Values from experiment

compound & method & Young's modulus [GPa] \\
\hline
CoCrFeMnNi (293 K) & experiment & 202 \\
Cu (293 K) & experiment & 113 \\
BeO (ceramic, 99.5% BeO, specific gravity 2.88) & experiment & 338 \\
Ho (hcp) & experiment & 67 \\
K (bcc, computed from single-crystal elastic constants, along [111]) & experiment & 4.7 \\
Al (Fm-3m, fcc) & experiment & 70 \\
La (P63/mmc, α-La type, 298 K) & experiment & 37 \\
Pt (fcc, 298 K) & experiment & 173 \\